Values from experiment

[measured] Na2SO4 (thenardite): melting point = 1157 K
[measured] PH3: melting point = 139.5 K
[measured] La2S3: melting point = 2573 K
[measured] K2Si4O9 (B): melting point = 1043 K
[measured] Mg2SiO4: melting point = 2140 K
[measured] Mn5Si3 (hexagonal): melting point = 1558 K
[measured] Nd2S3 (cubic, column does not distinguish melting from decomposition): melting point = 2472 K
[measured] Ce (delta, bcc): melting point = 1071 K
[measured] InBr3: melting point = 692.85 K
[measured] SiO2 (silica sand): melting point = 1988 K
[measured] CsCl (β): melting point = 918 K
[measured] Ba3(PO4)2 (trigonal): melting point = 1878 K